V (bcc) by measurement -> bulk modulus 160 GPa
Mg2SiO4 (olivine, adiabatic, Hill average of single-crystal constants, 298 K) by measurement -> bulk modulus 129.2 GPa
WC by measurement -> bulk modulus 421 GPa
NaCl (Fm-3m, NaCl structure, 298 K) by measurement -> bulk modulus 25.05 GPa
RbBr (isothermal) by measurement -> bulk modulus 13.016 GPa
ZnWO4 (P2/c, wolframite) by measurement -> bulk modulus 145 GPa
Cu (isothermal, 298 K) by measurement -> bulk modulus 135 GPa
Ag (isothermal, 298 K) by measurement -> bulk modulus 100.7 GPa
K2NiF4 (powder, 298 K) by measurement -> bulk modulus 56.3 GPa
RbCl (Fm-3m, NaCl structure, 298 K) by measurement -> bulk modulus 16.21 GPa
Al2Gd by measurement -> bulk modulus 78 GPa
Ta (powder, isothermal, Birch-Murnaghan fit with K' fixed at 3.80) by measurement -> bulk modulus 195 GPa
PbTe (Fm-3m, NaCl type, K' fixed at 4, 298 K) by measurement -> bulk modulus 44 GPa
Cu (annealed) by measurement -> bulk modulus 143 GPa
KBr (adiabatic, 523 K) by measurement -> bulk modulus 13.85 GPa
NaCl (Fm-3m, halite, adiabatic) by measurement -> bulk modulus 24.7 GPa
ZrMo2O8 (α) by measurement -> bulk modulus 17 GPa
Zn (P63/mmc, hcp, self-consistent average of single-crystal elastic constants, 298 K) by measurement -> bulk modulus 70.9 GPa
MgO by measurement -> bulk modulus 153 GPa
MnTiO3 (MnTiO3-III (perovskite structure), isothermal, zero-pressure value from 2.4-5 GPa data, derivative assumed 4) by measurement -> bulk modulus 227 GPa
NaCl (Pm-3m, B2, high-pressure phase, extrapolated to zero pressure) by measurement -> bulk modulus 36.2 GPa
NaBr (Fm-3m, rocksalt, isothermal, from compiled compressibilities, 298 K) by measurement -> bulk modulus 19.9 GPa
ZrGeO4 (I41/a, scheelite) by measurement -> bulk modulus 238 GPa
Cd (Reuss value from measured single-crystal elastic constants, 298 K) by measurement -> bulk modulus 44.5 GPa
NaCl (from single-crystal elastic constants, 298 K) by measurement -> bulk modulus 23.9 GPa
HgI2 (tetragonal, adiabatic, Hill average from single-crystal constants, 293 K) by measurement -> bulk modulus 15.08 GPa
LiBr by measurement -> bulk modulus 24.1 GPa
SrF2 (Fm-3m, fluorite, isothermal, 300 K) by measurement -> bulk modulus 68.08 GPa
Mg2SiO4 (Fd-3m, ringwoodite (spinel), hydrous, 2.2 wt% H2O, K' = 7.9) by measurement -> bulk modulus 148 GPa
Zn4Si2O7(OH)2(H2O) (hemimorphite, adiabatic, Hill average from single-crystal moduli) by measurement -> bulk modulus 74 GPa
CoSb3 (Im-3, skutterudite) by measurement -> bulk modulus 84 GPa
CaCO3 (R-3c, calcite, 298 K) by measurement -> bulk modulus 72 GPa